The valence and conduction bands of ZrV₂O₇ are separated by approximately 2.05 eV.

What is the band gap of NiZr₂? It has none, as it is a metal.

ZrSe₃ possesses a band gap of 1.1 eV.

What is the band gap of Ni₅Zr? It has none, as it is a metal.

Take the band gap of ZrW₂O₈ to be 4.0 eV.

The conduction band of ZrI₂ lies around 0.1 eV above its valence band.